Experimental results

K2Mg(SO4)2(H2O)4 (leonite, C2/m setting) by measurement -> unit cell a = 11.77 Å, b = 9.54 Å, c = 9.89 Å
Ca(OH)2 (P-3m1, C6) by measurement -> unit cell a = 3.59 Å, c = 4.94 Å
V3Sn (Pm-3n, polycrystal, beta-W type) by measurement -> unit cell a = 4.96 Å
PbMg0.33Nb0.67O3 (perovskite, cubic or pseudocubic cell, 295 K) by measurement -> unit cell a = 4.04 Å